Laboratory data

compound, source, work of adhesion [J/m²]
"Ti2O3 (liquid metal, in vacuum, with Cu, 1423 K)", measured, 0.739